Values from experiment

Cu (film, at 10000 nm, freshly evaporated opaque film) was studied experimentally, and its reflectance equals 98.9 %.
As measured, HgS (at 400 nm, cinnabar, mean over grains, unpolarised light, polished ore section) is found to have a reflectance of 31.1 %.
FeTiO3 (R-3, at 420 nm, ilmenite, maximum) was studied experimentally, and its reflectance equals 21 %.
As measured, Lu (at 600 nm, smooth surface, 298 K) is found to have a reflectance of 61 %.
C (Fd-3m, at 124 nm, diamond) was studied experimentally, and its reflectance equals 35.5 %.
Al (at 600 nm, polished surface, 293 K) was studied experimentally, and its reflectance equals 91 %.
As measured, Cu (film, at 220 nm) is found to have a reflectance of 40.1 %.
Ag3Pb6Sb11S24 (P21/c, at 400 nm, ramdohrite, R1, lower of two polarised values) was studied experimentally, and its reflectance equals 39.3 %.
As measured, C (Fd-3m, at 1500 nm, diamond, natural diamond) is found to have a reflectance of 16.76 %.
As measured, Au (film, at 600 nm, freshly evaporated mirror coating, 293 K) is found to have a reflectance of 88 %.
As measured, Cr (at 1000 nm, polished surface) is found to have a reflectance of 57 %.
AsS (P21/c, at 640 nm, realgar, polished section) was studied experimentally, and its reflectance equals 18.8 %.
Cu (at 2250 nm) was studied experimentally, and its reflectance equals 97 %.
Rh (at 400 nm, polished surface, 293 K) was studied experimentally, and its reflectance equals 82 %.
As measured, Mo (at 10000 nm, band 9-11 um, 298 K) is found to have a reflectance of 94.5 %.
As measured, V (at 9000 nm) is found to have a reflectance of 92 %.
Ag3Pb6Sb11S24 (P21/c, at 640 nm, ramdohrite, R2, higher of two polarised values) was studied experimentally, and its reflectance equals 38.7 %.
As measured, Al (at 124 nm) is found to have a reflectance of 92.86 %.
Zn (at 800 nm) was studied experimentally, and its reflectance equals 69.9 %.
As measured, PbSnS2 (Pnma, at 640 nm, teallite, R1, polished section) is found to have a reflectance of 41.1 %.
Au (at 508 nm, polished) was studied experimentally, and its reflectance equals 50 %.
MoS2 (at 700 nm, molybdenite, minimum) was studied experimentally, and its reflectance equals 20 %.
As measured, Ag5SbS4 (Cmc21, at 640 nm, stephanite, R1, lower polarised reflectance) is found to have a reflectance of 26 %.
As measured, Al (film, at 650 nm, freshly evaporated mirror coating, 293 K) is found to have a reflectance of 90.5 %.
FeAs2 (Pnnm, at 546 nm, löllingite, R2 polarisation, in air) was studied experimentally, and its reflectance equals 55.5 %.
PbFe4O7 (P312, at 470 nm, plumboferrite, lower of two polarisations) was studied experimentally, and its reflectance equals 26 %.
As measured, Ag (film, at 650 nm, freshly evaporated) is found to have a reflectance of 98.8 %.
CuSe (at 470 nm, klockmannite, R'e, apparent extraordinary ray, may be oblique to c, along c) was studied experimentally, and its reflectance equals 37.4 %.
Cu3FeS4 (at 400 nm, idaite, R1, polarised) was studied experimentally, and its reflectance equals 13.9 %.
Bi (at 589 nm) was studied experimentally, and its reflectance equals 68.8 %.
Pt (at 680 nm) was studied experimentally, and its reflectance equals 67.6 %.
As measured, Tl2Cu3FeSe4 (at 640 nm, bukovite, R2, higher of two polarisations) is found to have a reflectance of 26.4 %.